Reported measurements

## NaCl (cubic, 298 K)
Experimental results
elastic constant C11: 49.5 GPa